Values from experiment

## TiO2 (for Ti)
Measured results
activation energy of diffusion: 250.9 kJ/mol

## Fe (fcc, for Ni)
Measured results
activation energy of diffusion: 280 kJ/mol

## U0.9Ti0.1 (chemical interdiffusion, for Ti, 1223 to 1348 K)
Measured results
activation energy of diffusion: 153 kJ/mol

## Ti0.95Fe0.05 (β, chemical diffusion, for Fe, 1173 to 1573 K)
Measured results
activation energy of diffusion: 188.6 kJ/mol